Researchers measured HgSe (hexagonal, to metallic phase, approximate) and found that its transition pressure is 200 kbar.
Researchers measured AlP (F-43m, zincblende, to high-pressure phase, on increasing pressure, 298 K) and found that its transition pressure is 170 kbar.
When H2O (ice II, to ice V, 249 K) is measured, the transition pressure is 3.4 kbar.
When InAs (Fm-3m, rock salt, to β-tin structure) is measured, the transition pressure is 170 kbar.
Researchers measured KBr (Fm-3m, NaCl type, to CsCl type, approximate, 293 K) and found that its transition pressure is 20 kbar.
Researchers measured SiO2 (coesite, to stishovite (rutile type), 1573 K) and found that its transition pressure is 100 kbar.
Researchers measured KB5O8(H2O)4 (first transition, volume ratio drops 0.979 to 0.934) and found that its transition pressure is 3.5 kbar.
When Se (α-monoclinic, to metallic phase) is measured, the transition pressure is 100 kbar.
When CaO (Fm-3m, B1, to CsCl structure (B2), 298 K) is measured, the transition pressure is 600 kbar.
Researchers measured Si (Fd-3m, diamond, to metallic body-centred tetragonal structure, approximate) and found that its transition pressure is 125 kbar.
When H2O (ice V, to ice VI, at triple point with liquid, 273.31 K) is measured, the transition pressure is 6.3 kbar.
Researchers measured SmS (Fm-3m, rocksalt, to isostructural metallic phase) and found that its transition pressure is 6.5 kbar.
When K2Cd(CN)4 (II, to phase III, hausmannite-type tetragonally distorted spinel) is measured, the transition pressure is 8 kbar.
When SmS (Fm-3m, rock-salt, to isostructural mixed-valent phase, first order, approximate value, 298 K) is measured, the transition pressure is 6.5 kbar.
Researchers measured K2Cd(CN)4 (I, to phase II, trigonally distorted spinel (Rb2Hg(CN)4 type)) and found that its transition pressure is 3 kbar.
When ZnO (P63mc, zincite, to rocksalt, 673 K) is measured, the transition pressure is 105 kbar.